{"formula": "Mg3Si2O5(OH)4 (lizardite, 298 K)", "source": "experimental", "thermal conductivity [W/(m K)]": 2.33}
{"formula": "H2O (ice, pure ice, 272 K)", "source": "experimental", "thermal conductivity [W/(m K)]": 2.22}
{"formula": "ZrO2 (298 K)", "source": "experimental", "thermal conductivity [W/(m K)]": 3.2}
{"formula": "P (polycrystal, black, 150 K)", "source": "experimental", "thermal conductivity [W/(m K)]": 23}
{"formula": "Bi2Te3 (n-type, 300 K)", "source": "experimental", "thermal conductivity [W/(m K)]": 2.02}
{"formula": "TiO2 (P42/mnm, rutile, 317 K)", "source": "experimental", "thermal conductivity [W/(m K)]": 5.69}
{"formula": "MnF2 (along a, 80 K)", "source": "experimental", "thermal conductivity [W/(m K)]": 40}
{"formula": "SiC (350 K)", "source": "experimental", "thermal conductivity [W/(m K)]": 71.2}
{"formula": "HfB2 (ceramic, hot pressed, 95.2% dense, 98.2% purity, 473 K)", "source": "experimental", "thermal conductivity [W/(m K)]": 78}
{"formula": "Cu0.7Zn0.3 (brass, 70% Cu 30% Zn, 273.2 K)", "source": "experimental", "thermal conductivity [W/(m K)]": 106}
{"formula": "BN (cubic, 300 K)", "source": "experimental", "thermal conductivity [W/(m K)]": 760}
{"formula": "MoN (ceramic, pressed and sintered, 298 K)", "source": "experimental", "thermal conductivity [W/(m K)]": 16}
{"formula": "Cu (373 K)", "source": "experimental", "thermal conductivity [W/(m K)]": 392.8}
{"formula": "CeFe3.5Co0.5Sb12 (Im-3, polycrystal, 5.7e+21 carriers per cm³, filled skutterudite, total, 98% dense, 298 K)", "source": "experimental", "thermal conductivity [W/(m K)]": 2.2}
{"formula": "GaAs (bulk, approximate value)", "source": "experimental", "thermal conductivity [W/(m K)]": 46}
{"formula": "Gd3Ga5O12 (garnet, 300 K)", "source": "experimental", "thermal conductivity [W/(m K)]": 9}